{"formula": "Bi2Sr2Ca2Cu3O10 (Bi2223, tetragonal subcell)", "source": "measured", "unit cell": "a = 3.81 Å"}
{"formula": "RbI (Fm-3m, rock salt)", "source": "measured", "unit cell": "a = 7.31 Å"}
{"formula": "PbMoO4 (wulfenite)", "source": "measured", "unit cell": "a = 5.42 Å, c = 12.1 Å"}
{"formula": "NbH0.7 (β, body-centred cubic)", "source": "measured", "unit cell": "a = 3.4 Å"}
{"formula": "YbBa2Cu3O7 (orthorhombic 1-2-3)", "source": "measured", "unit cell": "a = 3.799 Å, b = 3.873 Å, c = 11.65 Å"}
{"formula": "FeAl2(PO4)2(OH)2(H2O)6 (vauxite)", "source": "measured", "unit cell": "c = 6.14 Å"}
{"formula": "Al2O3 (α)", "source": "measured", "unit cell": "a = 4.754 Å, c = 12.99 Å"}
{"formula": "NpSe3 (ZrSe3 type)", "source": "measured", "unit cell": "a = 5.64 Å, b = 4.01 Å"}
{"formula": "Cs2Ti(S2O7)3 (P-3, 153 K)", "source": "measured", "unit cell": "a = 17.273 Å, c = 11.315 Å"}
{"formula": "Ba(Zn0.33Ta0.67)O3 (hexagonal ordered Ba(Sr0.33Ta0.67)O3 type)", "source": "measured", "unit cell": "a = 5.782 Å, c = 7.097 Å"}
{"formula": "Cu2Pd3Se4 (jagueite)", "source": "measured", "unit cell": "a = 5.672 Å, b = 9.909 Å, c = 6.264 Å"}
{"formula": "NaPO3 (I41/a, C)", "source": "measured", "unit cell": "a = 13.177 Å, c = 5.94 Å"}